formula	melting point (measured) [°C]
NaFe(SO4)2 (dissociates in air, losing SO3)	690
UAl2 (approximate)	1590
Ru7B3 (incongruent, approximate)	1660
Hg3Se2Cl2 (congruent)	600
N3S3F3	74.2
Zr0.77U0.23F4 (minimum of solid solution series)	765
K2SiO3	976
Gd4GeO8 (incongruent)	1650
PbS (galena)	1112
Mg2Al4Si5O18 (cordierite)	1470
CaTiO3 (approximate)	1975
Fe (rounded to nearest 100 C)	1500
InI3	199
NaClO4(H2O)1	50.8
K2S6 (incongruent)	189
TaF5	96
InBr3	436
TlGaCl4	378
MoC	2486
ThO2 (fcc)	3390
Cu3Sb	687
KAg4I5 (polycrystal, incongruent)	253
S3Cl2	-46
Ta2C (hexagonal)	3400
CaAl2O4 (congruent)	1600
TcF6	37.4
K3Ho(SO4)3 (incongruent)	920
YbBr3 (anhydrous)	956
KH2AsO4 (tetragonal)	288
ZrN (fcc, depends on nitrogen pressure)	3200
NH4NiCl3(H2O)6	150
ZnBr2(H2O)2 (congruent, salt hydrate)	37